Experimental results

[experimental] Mg0.8Fe0.2SiO3 (orthorhombic pyroxene, 298 K): density = 3.373 g/cm³
[experimental] Al3Ti (I4/mmm, D0_22): density = 3.369 g/cm³
[experimental] Sb (amorphous): density = 5.3 g/cm³
[experimental] Cu3Sn (ε, 298 K): density = 8.9 g/cm³
[experimental] SiO2 (quartz (low, trigonal)): density = 2.65 g/cm³
[experimental] Ti3Li2CdO8 (ordered spinel): density = 4.25 g/cm³
[experimental] P4S10 (290 K): density = 2.09 g/cm³
[experimental] IrAs2 (iridarsenite): density = 10.92 g/cm³
[experimental] Cr3P: density = 6.501 g/cm³
[experimental] Cu2Fe2(AsO4)2(OH)4(H2O) (chenevixite): density = 4.38 g/cm³
[experimental] Si2Te3: density = 4.39 g/cm³
[experimental] B (α-rhombohedral, 298 K): density = 2.466 g/cm³
[experimental] La (β fcc, 533 K): density = 6.155 g/cm³
[experimental] BeAl2O4 (chrysoberyl, synthetic alexandrite, Cr-doped): density = 3.72 g/cm³
[experimental] (Fe0.8Mg0.2)2SiO4 (Fd-3m, γ (spinel), 296 K): density = 4.599 g/cm³
[experimental] HfSiO4 (I41/amd, hafnon, zircon type): density = 7 g/cm³
[experimental] ZrO2 (tetragonal, high-temperature form): density = 6.1 g/cm³
[experimental] Pt (polycrystal, fine wire): density = 21.166 g/cm³
[experimental] LiCo6Ge6 (P6/mmm): density = 7.67 g/cm³
[experimental] PuC (Fm-3m, NaCl type): density = 13.6 g/cm³
[experimental] NH4Cd(H2O)2(BP2O8)(H2O)0.72 (hexagonal, calculated from X-ray cell): density = 2.886 g/cm³
[experimental] KAl3Si3O10(OH)2 (muscovite, pigment, specific gravity): density = 2.89 g/cm³
[experimental] Cs2ZrO3 (orthorhombic, theoretical (X-ray) density): density = 5.2 g/cm³
[experimental] CoNb3S6 (P6322): density = 5.14 g/cm³
[experimental] Cs2CdSn3Se8 (orthorhombic, X-ray density): density = 4.845 g/cm³
[experimental] Ga2Se: density = 5.02 g/cm³
[experimental] Mg2CO3(OH)2(H2O)3 (artinite, 294.8 K): density = 2.028 g/cm³
[experimental] Tl2LiLuCl6 (1% Ce-doped): density = 5.06 g/cm³
[experimental] Mn2O3 (cubic, specific gravity): density = 4.81 g/cm³
[experimental] Ca2MgSi2O7: density = 2.94 g/cm³
[experimental] Eu (given as specific gravity): density = 5.283 g/cm³
[experimental] Sr4In2N (tetragonal, calculated from X-ray cell): density = 4.69 g/cm³